| Compound | Band gap (eV) |
|---|---|
| K2CdSnS4 | 2.2 |
| Kr | 11.61 |